Experimental results

According to lab measurements, Ag (298 K) has a volume thermal expansion coefficient of 57 10⁻⁶/K.
According to lab measurements, KNO3 (195 to 291 K) has a volume thermal expansion coefficient of 210 10⁻⁶/K.
According to lab measurements, Li (273 to 368 K) has a volume thermal expansion coefficient of 168 10⁻⁶/K.
In the laboratory, GeO2 (α-quartz, mean up to 400 C) shows a volume thermal expansion coefficient of 30 10⁻⁶/K.
According to lab measurements, Na has a volume thermal expansion coefficient of 210 10⁻⁶/K.
According to lab measurements, RbCdF3 has a volume thermal expansion coefficient of 40 10⁻⁶/K.
According to lab measurements, SiO2 (P42/mnm, stishovite, 300 K) has a volume thermal expansion coefficient of 14.6 10⁻⁶/K.
In the laboratory, C60 (fcc fullerite) shows a volume thermal expansion coefficient of 62 10⁻⁶/K.
In the laboratory, As2Se3 (amorphous, 298 K) shows a volume thermal expansion coefficient of 60 10⁻⁶/K.
According to lab measurements, TiO2 (P42/mnm, rutile, 883 K) has a volume thermal expansion coefficient of 31.6 10⁻⁶/K.
In the laboratory, AlPO4 (F-43m, high cristobalite, cubic, above transition at 202 C) shows a volume thermal expansion coefficient of 5.75 10⁻⁶/K.
According to lab measurements, BaSO4 (mean over range, 195 to 294 K) has a volume thermal expansion coefficient of 75 10⁻⁶/K.
In the laboratory, Na2SO4 (293 K) shows a volume thermal expansion coefficient of 220 10⁻⁶/K.
According to lab measurements, TlBr (Pm-3m, CsCl type, 293 K) has a volume thermal expansion coefficient of 151.8 10⁻⁶/K.
In the laboratory, Ca3Al2(SiO4)3 (garnet (grossularite), 1073 K) shows a volume thermal expansion coefficient of 28 10⁻⁶/K.
According to lab measurements, Ca3Al2(SiO4)3 (Ia-3d, grossular garnet, 1300 K) has a volume thermal expansion coefficient of 30 10⁻⁶/K.